Measured properties

In the laboratory, Dy (hexagonal, onset of helimagnetic order) shows a Néel temperature of 179 K.
In the laboratory, Tm (P63/mmc, hcp, onset of c-axis sinusoidally modulated order) shows a Néel temperature of 56 K.
According to lab measurements, GdCo2Si2 has a Néel temperature of 46.4 K.
In the laboratory, Ba1.2Mn8O16 (hollandite (alpha-MnO2 type)) shows a Néel temperature of 40 K.
According to lab measurements, ErAs has a Néel temperature of 3.03 K.
According to lab measurements, FeSn2 has a Néel temperature of 380 K.
In the laboratory, Nd shows a Néel temperature of 19.55 K.
In the laboratory, Pr0.8Ca0.2VO3 shows a Néel temperature of 95 K.
In the laboratory, Ba6Mn4ZnO15 (powder, approximate) shows a Néel temperature of 6 K.
According to lab measurements, YbCrO3 (Pnma, Yb sublattice) has a Néel temperature of 3 K.
In the laboratory, PrCu2Si2 shows a Néel temperature of 21 K.
According to lab measurements, PrBa2Cu2.92Ga0.08O7 (Pr sublattice ordering, for Pr) has a Néel temperature of 10 K.
In the laboratory, V2O3 (first-order, coincides with metal-insulator and structural transition) shows a Néel temperature of 150 K.
In the laboratory, Fe2O3 (Ia-3, film, β, bixbyite, onset of magnetic hyperfine splitting) shows a Néel temperature of 106.5 K.
In the laboratory, LuMnO3 (hexagonal, Mn3+ moment ordering) shows a Néel temperature of 91 K.
According to lab measurements, TbNiSn (Pnma) has a Néel temperature of 18.5 K.
In the laboratory, Na2NiAlF7 (powder) shows a Néel temperature of 11 K.
In the laboratory, IrMnGa (F-43m, C1_b half-Heusler) shows a Néel temperature of 60 K.
In the laboratory, CsFeF4 shows a Néel temperature of 160 K.
In the laboratory, Fe2O3 (R-3c, α, to weak ferromagnet) shows a Néel temperature of 950 K.
In the laboratory, FeBr2 shows a Néel temperature of 14.2 K.
According to lab measurements, CrB2 has a Néel temperature of 86 K.
In the laboratory, MnPS3 shows a Néel temperature of 82 K.
According to lab measurements, NiS (P63/mmc, B8 (NiAs type)) has a Néel temperature of 265 K.